| composition | diffusion coefficient [cm²/s], measured |
|---|---|
| Cu0.756Sb0.244 (polycrystal, χ, for Cu, 663 K) | 7e-09 |
| Pb (starting concentration 1 at% In, for In, 558 K) | 2.3e-10 |
| Ti0.9836Ni0.0164 (Im-3m, β, for Ti, 1333.15 K) | 3.88e-09 |
| Cu0.8257Au0.1743 (intrinsic diffusivity in concentration gradient, for Cu, 1133 K) | 2.52e-09 |
| Fe0.9Ni0.1 (self-diffusion (tracer) coefficient in homogeneous alloy, for Ni, 1473 K) | 4.9e-11 |
| Ti0.9508Mo0.0492 (bcc, impurity diffusion, for Zr, 1473 K) | 1.13e-08 |
| Si (p-type, P vapour source, surface concentration 3e15 to 5e18 cm-3, for P, 1473 K) | 2.7e-12 |
| La0.9Sr0.1FeO3 (perovskite, oxygen vacancy diffusion coefficient, not tracer; oxygen-deficient, for O, 1273 K) | 6e-06 |
| AgBr (average over 2-4 mol% Pb2+, for Pb, 623 K) | 1.2e-07 |
| AgCl (interdiffusion, for Cu, 511 K) | 2.4e-07 |
| NiAl2O4 (spinel, average across growing product layer, derived from parabolic rate constant, thermal heating without irradiation, for Al, 1423 K) | 1e-14 |
| Ni (for O, 1666 K) | 1.3e-06 |
| La0.9MnO3 (ceramic, tracer, bulk lattice component, for O, 979 K) | 7.3e-16 |
| Al (for Cu, 773 K) | 3.3e-10 |
| Cu0.954In0.046 (intrinsic diffusion coefficient, for In, 1005 K) | 5.1e-10 |
| Sn (I41/amd, β, for Sn, along a, 423 K) | 8.7e-13 |
| Fe (for Ni, 1323 K) | 1.2e-12 |
| InSb (57Co tracer, depth 10 to 50 um, one of three depth-dependent mechanisms, for Co, 693 K) | 3e-12 |
| MgO (for O, 1073 K) | 8e-22 |
| Ag (for Ag, 1153 K) | 1.72e-09 |
| Ag (2 at% solute in source alloy, for Sb, 1033 K) | 1.5e-09 |
| Ag0.88Au0.12 (partial (intrinsic) coefficient in chemical gradient, for Au, 898 K) | 1.19e-11 |
| Si (for P, 1373 K) | 8e-13 |
| NiO (tracer, oxygen pressure 0.21 atm, for Ni, 1273 K) | 5.5e-12 |